- WC (for C, 2238 to 2643 K): activation energy of diffusion (measured) 3.8 eV